Experimental results

In the laboratory, Fe33Zr67 (amorphous, metallic glass) shows a resistivity of 168 μΩ cm.

In the laboratory, In (printed as conductivity, 273 K) shows a resistivity of 8 μΩ cm.

According to lab measurements, LaSe has a resistivity of 54 μΩ cm.

In the laboratory, Ir (1973 K) shows a resistivity of 48 μΩ cm.

According to lab measurements, Ag (bulk metal) has a resistivity of 1.6 μΩ cm.

According to lab measurements, Ta2C (hexagonal) has a resistivity of 80 μΩ cm.

According to lab measurements, Lu has a resistivity of 55 μΩ cm.

In the laboratory, Pt (electrical conductivity) shows a resistivity of 10 μΩ cm.

In the laboratory, Tb (polycrystal, residual resistivity subtracted, 80 K) shows a resistivity of 27 μΩ cm.

In the laboratory, Au0.1526Pd0.8474 (350 K) shows a resistivity of 22 μΩ cm.

In the laboratory, W (Im-3m, bcc, 300 K) shows a resistivity of 5.7 μΩ cm.

According to lab measurements, Cu0.840Ni0.160 (293 K) has a resistivity of 20 μΩ cm.

In the laboratory, Ag (typical value) shows a resistivity of 1.5 μΩ cm.

In the laboratory, Au (film, electroless deposit) shows a resistivity of 2.1 μΩ cm.

In the laboratory, Pt0.937W0.063 (273 K) shows a resistivity of 53 μΩ cm.

According to lab measurements, Lu (298 K) has a resistivity of 59 μΩ cm.

According to lab measurements, Ga (along b, 298 K) has a resistivity of 7.8 μΩ cm.

According to lab measurements, Pb (ideally pure element, intrinsic part, 80 K) has a resistivity of 5 μΩ cm.

According to lab measurements, K (solid at melting point, 336.35 K) has a resistivity of 9.2 μΩ cm.

According to lab measurements, La1.94Sr0.06CuO4 (underdoped, after oxygen treatment, in the basal plane, 300 K) has a resistivity of 1720 μΩ cm.

According to lab measurements, Cu (296 K) has a resistivity of 1.7 μΩ cm.

According to lab measurements, MnSi (293 K) has a resistivity of 259 μΩ cm.

In the laboratory, Cu (oxygen-free copper, 99.9%) shows a resistivity of 1.7 μΩ cm.

According to lab measurements, TiC (ceramic, sample density 4.77 g/cm3, 19.3 wt% C, 623 K) has a resistivity of 68 μΩ cm.

In the laboratory, Mn (α, residual resistivity subtracted, 150 K) shows a resistivity of 132 μΩ cm.

According to lab measurements, TiC (ceramic, sample density 4.77 g/cm3, 19.3 wt% C, 787 K) has a resistivity of 83 μΩ cm.

In the laboratory, CoSi2 (film, cosputtered alloy, sintered at 900 C) shows a resistivity of 25 μΩ cm.

In the laboratory, (Ca60Al40)99.5Au0.5 (amorphous, metallic glass) shows a resistivity of 310 μΩ cm.

In the laboratory, K (polycrystal, 78.2 K) shows a resistivity of 1.4 μΩ cm.

According to lab measurements, Os (residual resistivity subtracted, 295 K) has a resistivity of 9.1 μΩ cm.

In the laboratory, In (body-centred tetragonal, in the basal plane, 273 K) shows a resistivity of 8.3 μΩ cm.

According to lab measurements, Co (298 K) has a resistivity of 5.6 μΩ cm.